RhTaO4 was studied experimentally, and its unit cell equals a = 4.693 Å, c = 3.026 Å.
As measured, Al2O3 (alpha, hexagonal axes) is found to have a unit cell of a = 4.76 Å, c = 13.01 Å.